Researchers measured O2 (solid I) and found that its melting point is 54.39 K.

When SO3 (β) is measured, the melting point is 306 K.

When CuCl is measured, the melting point is 703 K.

Researchers measured Cu2Mg (fcc) and found that its melting point is 1093 K.

When CdSb is measured, the melting point is 729.15 K.

Researchers measured S (α (rhombic)) and found that its melting point is 386 K.

Researchers measured Ca3SiO5 and found that its melting point is 2343 K.

Researchers measured Ti and found that its melting point is 1935 K.

When Yb (bcc) is measured, the melting point is 1120 K.

Researchers measured Yb and found that its melting point is 1094 K.

Researchers measured Ni2P (hexagonal) and found that its melting point is 1372 K.

When SrO is measured, the melting point is 2930 K.

Researchers measured Al and found that its melting point is 933.52 K.

When (NH3OH)2SO4 is measured, the melting point is 443.15 K.

Researchers measured MoBe12 and found that its melting point is 1978 K.

When O2 (solid, triple point) is measured, the melting point is 54.4 K.

Researchers measured Bi (metallic) and found that its melting point is 544.5 K.

When SmB66 (uncertainty 100 K) is measured, the melting point is 2423 K.

When BeCl2 is measured, the melting point is 683 K.

Researchers measured AgGaS2 and found that its melting point is 1270 K.

Researchers measured H2 (solid, para-hydrogen, triple point at 7.04 kPa) and found that its melting point is 13.803 K.

Researchers measured LiH (7Li isotope) and found that its melting point is 965 K.

Researchers measured CdCl2 and found that its melting point is 842 K.

Researchers measured SbY (Fm-3m, NaCl type) and found that its melting point is 2580 K.

Researchers measured Ta and found that its melting point is 3288 K.

Researchers measured Rh (cubic) and found that its melting point is 2236 K.

When NdB66 (uncertainty 100 K) is measured, the melting point is 2423 K.

Researchers measured NH3 (solid) and found that its melting point is 195.3 K.

Researchers measured Tl (Im-3m, β, bcc) and found that its melting point is 577 K.

When MgAl2O4 (cubic, approximate) is measured, the melting point is 2410 K.

Researchers measured VC0.88 and found that its melting point is 2970 K.

Researchers measured Y3Ga5O12 and found that its melting point is 2093 K.